Table 5. Band gap of some solids
Material	Eg (eV)
Li2BaSnSe4	2.18
CuCrSnSe4	0.5